Ta2O5 (film, 400 Å film in capacitor) | experimental | static permittivity 23
FeCO3 (R-3c, siderite, newer method, natural crystal, along c) | experimental | static permittivity 6.9
Na0.65Ca0.35Al1.35Si2.65O8 (plagioclase, radio frequency, natural sample) | experimental | static permittivity 6.2
Sr0.88Ca0.12(Li0.25Nb0.75)O3 (ceramic, cubic perovskite, at 9 GHz) | experimental | static permittivity 38.3
Na0.5K0.5NbO3 (ceramic) | experimental | static permittivity 500
MnNb2O6 (at 5-500 kHz, along a, 298 K) | experimental | static permittivity 17.4
CoNb2O6 (5 to 500 kHz, along c, 298 K) | experimental | static permittivity 33
ZnWO4 (ceramic, microwave frequency (GHz)) | experimental | static permittivity 17.6
CaTiO3 (ceramic, orthorhombic perovskite, microwave frequency, 298 K) | experimental | static permittivity 170
Al2O3 (ceramic, 99.5% alumina, at 1 MHz) | experimental | static permittivity 10.1
Pr0.6Gd0.4TiNbO6 (ceramic, microwave) | experimental | static permittivity 47.1
ZnS (F-43m, zincblende) | experimental | static permittivity 8.5
Al2O3 (film, at 1 MHz, 31 nm ALD film on graphene, some hydroxyl and carbon) | experimental | static permittivity 7.6
Pb3NiNb2O9 (ceramic, perovskite, 298 K) | experimental | static permittivity 600
Ba3Nd2Ti2Nb2O15 (ceramic, at microwave frequencies) | experimental | static permittivity 46.8
MgO (ceramic, at 1 MHz) | experimental | static permittivity 9.1
GaAs (F-43m, zincblende) | experimental | static permittivity 12.8
KH2PO4 (clamped (constant strain), in the basal plane, 298 K) | experimental | static permittivity 44
Ba3ZnTa2O9 (microwave, about 2 GHz) | experimental | static permittivity 29
Pr2O3 (epitaxial thin film on Si) | experimental | static permittivity 30
PbS (galena, from infrared measurement, 77 K) | experimental | static permittivity 190
CaMg(CO3)2 (dolomite, logging-tool table value, heading misprinted as farads/m) | experimental | static permittivity 6.8
In2Se3 (α, in the basal plane) | experimental | static permittivity 16.68
Al2O3 (R-3c, sapphire, along c, 298 K) | experimental | static permittivity 11.55
Ga2O3 (β, along a, 298 K) | experimental | static permittivity 12.7
HgS (synthetic crystal, in the basal plane, 300 K) | experimental | static permittivity 18.2
Zr0.8Sn0.2TiO4 (ceramic, microwave frequency, 0.5 wt% ZnO + 0.2 wt% NiO additive, sintered at 1380 C) | experimental | static permittivity 38
CuI (4 K) | experimental | static permittivity 6.5
SiO2 (amorphous, fused silica, low frequency, 298 K) | experimental | static permittivity 3.8
Ba(Yb0.5Nb0.5)O3 (ceramic, microwave frequency) | experimental | static permittivity 36
SiO2 (amorphous, fused silica, representative value, low audio frequency, 298 K) | experimental | static permittivity 3.8
Li0.5Bi0.5MoO4 (ceramic, microwave frequency, sintered at 560 °C) | experimental | static permittivity 44.4